Measured properties

[measured] NiCl2(H2O)2 (298 K): standard entropy = 176 J/(mol K)
[measured] KH2AsO4 (I-42d, tetragonal, 298 K): standard entropy = 155.1 J/(mol K)
[measured] Au (Fm-3m, fcc, 298 K): standard entropy = 47.488 J/(mol K)
[measured] ZrBr2 (trigonal, 298 K): standard entropy = 115.9 J/(mol K)
[measured] HgSe (298 K): standard entropy = 100.9 J/(mol K)
[measured] GdNi5 (298.15 K): standard entropy = 221.37 J/(mol K)
[measured] SiO2 (amorphous, 298.15 K): standard entropy = 47.4 J/(mol K)
[measured] Al2O3 (alumina, 298 K): standard entropy = 51.04 J/(mol K)
[measured] UO3 (monoclinic, 298 K): standard entropy = 99 J/(mol K)
[measured] GaP (298 K): standard entropy = 53.2 J/(mol K)
[measured] NiSO4 (298 K): standard entropy = 103.9 J/(mol K)
[measured] S (α, 298 K): standard entropy = 32.07 J/(mol K)
[measured] Co(NH3)5Cl3 (orthorhombic): standard entropy = 366 J/(mol K)
[measured] Cd(OH)2 (298 K): standard entropy = 96.2 J/(mol K)
[measured] HBO2 (298.15 K): standard entropy = 39.97 J/(mol K)
[measured] Fe0.947O (298 K): standard entropy = 57.61 J/(mol K)
[measured] Zn3N2: standard entropy = 140 J/(mol K)
[measured] Ca2SiO4 (gamma): standard entropy = 120.79 J/(mol K)
[measured] NiSO4(H2O)6: standard entropy = 334 J/(mol K)
[measured] AlH3 (α, 298 K): standard entropy = 30.04 J/(mol K)
[measured] FeCl2 (298 K): standard entropy = 120.1 J/(mol K)
[measured] AuSe (monoclinic, 298 K): standard entropy = 80.8 J/(mol K)
[measured] CoSb (γ, 298 K): standard entropy = 70.7 J/(mol K)
[measured] Ca3MgSi2O8 (merwinite, 298 K): standard entropy = 251.78 J/(mol K)
[measured] NaBH4 (298 K): standard entropy = 101 J/(mol K)
[measured] AlCl3 (298 K): standard entropy = 109 J/(mol K)
[measured] KBO2 (298.15 K): standard entropy = 79.98 J/(mol K)
[measured] CaMgSi2O6 (C2/c, diopside, 298 K): standard entropy = 143 J/(mol K)
[measured] Ca3(PO4)2 (trigonal): standard entropy = 236 J/(mol K)
[measured] CaCO3 (orthorhombic): standard entropy = 88 J/(mol K)
[measured] Ag3PO4 (cubic, 298 K): standard entropy = 258 J/(mol K)
[measured] TaC (face-centred cubic, 298 K): standard entropy = 42.3 J/(mol K)